Reported measurements

By experiment, one obtains for Fe (Im-3m, α, bcc) a heat capacity of 24.5 J/(mol K).